Measured properties

[lab-measured] Co3(PO4)2 (sarcopside): monoclinic angle β = 91.1 °
[lab-measured] Na3HN3S2PO6(H2O)2: monoclinic angle β = 91.06 °
[lab-measured] Ca2(H2O)8Al4Si12O32 (yugawaralite): monoclinic angle β = 111.07 °
[lab-measured] Ba14Si4Sb8Te32(Te3) (monoclinic): monoclinic angle β = 97.699 °
[lab-measured] BaBi0.05Pb0.95O3 (ceramic, perovskite, pseudo-monoclinic cell, pseudo-monoclinic perovskite subcell, a = c, 293 K): monoclinic angle β = 90.25 °
[lab-measured] Sr3Al2As4 (monoclinic, 200 K): monoclinic angle β = 90.457 °
[lab-measured] SeOBr2 (monoclinic): monoclinic angle β = 107.32 °
[lab-measured] CaNa4(P3O9)2: monoclinic angle β = 94.65 °
[lab-measured] KOH (monoclinic): monoclinic angle β = 103.62 °
[lab-measured] Ca0.96Ti0.86Al0.06Fe0.04SiO5 (titanite, natural, moderately radiation-damaged, 298 K): monoclinic angle β = 113.88 °
[lab-measured] CaSO4(H2O)2 (gypsum): monoclinic angle β = 114 °
[lab-measured] BeRbPO4 (room-temperature form, tridymite-like): monoclinic angle β = 90 °